Laboratory data

Al (800 K) was studied experimentally, and its density equals 2591 kg/m³.

As measured, CaI2 (298 K) is found to have a density of 3956 kg/m³.

As measured, Nd2Zr2O7 (Fd-3m) is found to have a density of 6270 kg/m³.

As measured, Cu (commercially pure) is found to have a density of 8900 kg/m³.

HgTe (cubic) was studied experimentally, and its density equals 8120 kg/m³.

As measured, Si (polycrystal, polysilicon) is found to have a density of 2330 kg/m³.

As measured, P (white (P4), 295 K) is found to have a density of 1824 kg/m³.

As measured, Sn (α (grey)) is found to have a density of 5770 kg/m³.

As measured, FeP is found to have a density of 6070 kg/m³.

As measured, Cu0.706Zn0.294 (rolled brass, 70% Cu 30% Zn) is found to have a density of 8500 kg/m³.

As measured, WN (hexagonal) is found to have a density of 15940 kg/m³.

YVO4 (Nd-doped) was studied experimentally, and its density equals 4220 kg/m³.

As measured, Mg0.84Fe0.16SiO3 (orthorhombic) is found to have a density of 3335 kg/m³.

Kr (solid, solid at the melting point) was studied experimentally, and its density equals 2823 kg/m³.

As measured, Cu (commercial phosphorus-deoxidised copper) is found to have a density of 8900 kg/m³.

PbAl12O19 (P63/mmc) was studied experimentally, and its density equals 4590 kg/m³.

Al2O3 (sapphire) was studied experimentally, and its density equals 3965 kg/m³.

As measured, H2 (solid, para-hydrogen, 1 K) is found to have a density of 89.024 kg/m³.

As measured, Pu (300 K) is found to have a density of 19730 kg/m³.

As measured, Rh is found to have a density of 12380 kg/m³.

As measured, MgCO3 (293 K) is found to have a density of 2958 kg/m³.

As measured, Cu (99.95% pure) is found to have a density of 8940 kg/m³.

Be (250 K) was studied experimentally, and its density equals 1860 kg/m³.

Na (293 K) was studied experimentally, and its density equals 975 kg/m³.

As measured, Ni (Fm-3m, fcc, calculated from lattice constant, 293 K) is found to have a density of 8908 kg/m³.

As measured, U (Im-3m, γ (bcc), stable above 774 C) is found to have a density of 18060 kg/m³.

As measured, MoS2 (hexagonal, 298 K) is found to have a density of 5060 kg/m³.

Mg (hcp) was studied experimentally, and its density equals 1741 kg/m³.

GaAs (4 K) was studied experimentally, and its density equals 5317 kg/m³.

As measured, Si3N4 (β) is found to have a density of 3200 kg/m³.

As measured, CuF2(H2O)2 (298 K) is found to have a density of 2930 kg/m³.

As measured, C0.39H0.61 (amorphous, film, a-C:H, rf anode PECVD) is found to have a density of 1020 kg/m³.